Values from experiment

In the laboratory, LuRuB2 shows a superconducting temperature of 9.99 K.

According to lab measurements, Bi2CaSr2Cu2O8 (nominal oxygen content, optimum Tc) has a superconducting temperature of 92 K.